Values from experiment

Task: give the experimental result for ThN.
Answer: Vickers hardness 600 kgf/mm²

Q: What Vickers hardness has been measured for La (298 K)?
A: 51 kgf/mm².